Values from experiment

formula & method & electron mobility [cm²/(V s)] \\
\hline
GaAs (2e+18 carriers per cm³, heavily doped, about 2e18 per cm3) & experiment & 2200 \\